## Si (from single-crystal elastic constants, 298 K)
Lab-measured results
bulk modulus: 97.9 GPa

## BaO (6-coordinate)
Lab-measured results
bulk modulus: 66.2 GPa

## MgO (isothermal, isotropic average from single-crystal moduli, 1800 K)
Lab-measured results
bulk modulus: 116.6 GPa

## SiO2 (polycrystal, trigonal, polycrystal average from single-crystal data, 293 K)
Lab-measured results
bulk modulus: 38 GPa

## C (Fd-3m, diamond, natural isotopic composition, 1.1% 13C)
Lab-measured results
bulk modulus: 444.8 GPa

## Co2SiO4 (Fd-3m, γ (spinel), isothermal, fitted together with K' = 3.1, 298 K)
Lab-measured results
bulk modulus: 210 GPa

## K
Lab-measured results
bulk modulus: 3 GPa

## SiC (P63mc, 6H, pressure derivative fixed at 4.19)
Lab-measured results
bulk modulus: 218.4 GPa